Measurements on La0.67Ba0.22Sr0.11FeO3 (Pnma, powder, orthorhombic perovskite, shortest of three Fe-O distances, for Fe-O, 298 K) yield a bond length of 1.9 Å.
By experiment, one obtains for Nd2O2SO4 (C2/c, powder, monoclinic C2/c, shortest of several RE-O distances, for Nd-O) a bond length of 2.3 Å.